{"formula": "AgBr (interstitial contribution, for Ag, 293 to 453 K)", "source": "measured", "activation energy of ionic conduction [eV]": 0.68}
{"formula": "KBr (low-temperature range, from ln(sigma) vs 1/T, 523 to 673 K)", "source": "measured", "activation energy of ionic conduction [eV]": 0.97376}